{"formula": "CaF2 ((111) face, low temperature)", "source": "measured", "surface energy [J/m²]": 0.45}
{"formula": "MgO (fracture surface energy, in liquid N2, 77 K)", "source": "measured", "surface energy [J/m²]": 1.5}
{"formula": "CaF2 (Fm-3m, (111) face, fluorite, 298 K)", "source": "measured", "surface energy [J/m²]": 0.45}
{"formula": "NaCl (experimental)", "source": "measured", "surface energy [J/m²]": 0.3}